- Ba2CdMnAl2F14 (BaMnGaF7 type): monoclinic angle β (experimental) 91.7 °
- CaTiO3 (perovskite, monoclinic (pseudocubic)): monoclinic angle β (experimental) 90.6 °
- Dy2Fe2Si2C: monoclinic angle β (experimental) 129.15 °
- Rb0.27MnO2 ([2 x 5] tunnel structure): monoclinic angle β (experimental) 92.4 °